Measured properties

compound & method & effective paramagnetic moment [μB] \\
\hline
FeTe (tetragonal, between PbO (B10) and Cu2Sb (C38) types, nominal formula, actual composition near FeTe0.9, for Fe) & experiment & 2.44 \\
Gd2Fe14B (from hyperbolic Curie-Weiss fit, for Fe) & experiment & 4.1 \\
K2V(SO4)2(H2O)6 (Tutton salt, temperature independent, for V) & experiment & 3.77 \\
Li5PuO6 (P3112, Li5ReO6 type, does not follow Curie-Weiss law, for Pu) & experiment & 0.34 \\
KCuCl3 (for Cu, 300 K) & experiment & 1.77 \\
CoCO3 (R-3c, calcite, for Co) & experiment & 4.34 \\
Gd80Au20 (amorphous, for Gd) & experiment & 9.37 \\
Fe (from paramagnetic Curie constant, for Fe) & experiment & 3.13 \\
Ho2(SO4)3 (for Ho) & experiment & 10.5 \\
TbCoSn (Pnma, TiNiSi type, for Tb) & experiment & 9.81 \\
NpRh3 (Pm-3m, AuCu3 type, for Np) & experiment & 3.6 \\
PrPt2Si2 (for Pr) & experiment & 3.46 \\